Q: What refractive index has been measured for (CaO)3(Al2O3)(CaCO3)(H2O)11 (at 589 nm, in the basal plane)?
A: 1.554.

Q: What refractive index has been measured for Al (film, at 4000 nm)?
A: 5.97.

Task: give the experimental result for Mg3La2(NO3)12(H2O)24 (at 589 nm, greatest principal value).
Answer: refractive index 1.522

Q: What refractive index has been measured for Cd (at 633 nm, in the basal plane)?
A: 1.34.

Q: What refractive index has been measured for LiTaO3 (at 633 nm, ferroelectric, 3m, along c)?
A: 2.18.

Q: What refractive index has been measured for NaCu2(SO4)2OH(H2O) (C2/m, at 589 nm, natrochalcite, least principal value)?
A: 1.649.

Task: give the experimental result for NH4I (at 589 nm, 298 K).
Answer: refractive index 1.703

Task: give the experimental result for Na2Zn(SO4)2(H2O)4 (at 589 nm, least principal value).
Answer: refractive index 1.508

Task: give the experimental result for Cu (film, at 7000 nm, thick annealed film).
Answer: refractive index 5.25

Q: What refractive index has been measured for Fe2(SO4)3(H2O)7 (P21/c, at 589 nm, kornelite, least principal value)?
A: 1.567.

Task: give the experimental result for LiFe0.58Mn0.42PO4 (at 589 nm, triphylite, middle principal value).
Answer: refractive index 1.688

Q: What refractive index has been measured for CsI (Tl-doped)?
A: 1.788.

Q: What refractive index has been measured for CaMg0.7Fe0.3(SiO3)2 (at 589 nm, salite (monoclinic pyroxene), greatest principal value)?
A: 1.714.

Q: What refractive index has been measured for Ge (near infrared transmission peak)?
A: 4.

Q: What refractive index has been measured for KNbO3 (at 488 nm, along a)?
A: 2.3526.

Q: What refractive index has been measured for KH2PO4 (at 500 nm, in the basal plane)?
A: 1.5149.

Task: give the experimental result for Na8(AlSiO4)6Cl2 (at 589 nm, sodalite, mineral).
Answer: refractive index 1.48

Q: What refractive index has been measured for NaBePO4 (P21/c, at 589 nm, beryllonite, greatest principal value)?
A: 1.561.

Q: What refractive index has been measured for CsPr(SO4)2(H2O)4 (P21/c, at 665 nm, middle principal value)?
A: 1.54.

Task: give the experimental result for Na4SnS4(H2O)18 (at 589 nm, least principal value).
Answer: refractive index 1.643

Q: What refractive index has been measured for AgFe3(SO4)2(OH)6 (at 589 nm, along c)?
A: 1.785.

Q: What refractive index has been measured for GaSb (at 3000 nm)?
A: 3.813.

Task: give the experimental result for Al2SiO5 (at 589 nm, andalusite, mean index).
Answer: refractive index 1.63

Q: What refractive index has been measured for SiO2 (amorphous, at 193 nm, synthetic fused silica, Suprasil)?
A: 1.5608.